Energy gap
- K₂Ag₂SnS₄: 2.66 eV
- KAgTeS₃: 2.4 eV
- Ag₂O: 1.2 eV
- AgI (wurtzite): 3.0 eV